{"formula": "BaTiO3 (ceramic, pure, approximate, 298 K)", "source": "lab-measured", "static permittivity": 1400}